MnTe's bandgap is 1.3 eV. Consider Cu2Te, which has a bandgap of 1.04 eV.